Experimental results

In the laboratory, K3Fe2Cu3F15 (P4/mbm) shows a Néel temperature of 85 K.

According to lab measurements, FeO(OH) (Pnma, goethite (α)) has a Néel temperature of 400 K.